Values from experiment

Q: What diffusion prefactor D0 has been measured for Si (intrinsic diffusion, with Q = 4.08 eV, for As)?
A: 24 cm²/s.